Task: give the experimental result for Mn4Si7 (tetragonal, 298 K).
Answer: formation enthalpy -73.7 kcal/mol

Q: What formation enthalpy has been measured for KHSO4?
A: -277.1 kcal/mol.

Task: give the experimental result for MnO (291 K).
Answer: formation enthalpy -96.5 kcal/mol

Task: give the experimental result for Ti2O3 (II, 298 K).
Answer: formation enthalpy -367 kcal/mol

Q: What formation enthalpy has been measured for CuCl (298 K)?
A: -32.5 kcal/mol.

Task: give the experimental result for SiO2 (298 K).
Answer: formation enthalpy -208 kcal/mol

Q: What formation enthalpy has been measured for GeP (impure sample)?
A: -6 kcal/mol.

Q: What formation enthalpy has been measured for Sr3(AsO4)2 (298 K)?
A: -800.7 kcal/mol.